According to lab measurements, Fe2C has a density of 7.16 g/cm³.

According to lab measurements, NaCaB5O9(H2O)8 (ulexite) has a density of 1.9 g/cm³.

According to lab measurements, Zr (293 K) has a density of 6.5 g/cm³.

In the laboratory, SmI2 (Pnma, PbCl2 type, metastable orthorhombic phase, recovered after compression) shows a density of 5.9 g/cm³.

In the laboratory, Rb2Cr2O7 shows a density of 3.1 g/cm³.

According to lab measurements, As (gray, 298 K) has a density of 5.727 g/cm³.

In the laboratory, NaCl (halite, specific gravity, pure material) shows a density of 2.16 g/cm³.

According to lab measurements, VO2 (tetragonal, theoretical density) has a density of 4.65 g/cm³.

According to lab measurements, InTlSiS4 (orthorhombic, calculated from lattice parameters) has a density of 4.34 g/cm³.

According to lab measurements, Cu2CoGeS4 (tetragonal, from X-ray lattice parameters) has a density of 4.3747 g/cm³.

According to lab measurements, CeS (Fm-3m, NaCl type) has a density of 5.98 g/cm³.

In the laboratory, Rb2NaPdF6 (I4/mmm, tetragonal, 298 K) shows a density of 4.33 g/cm³.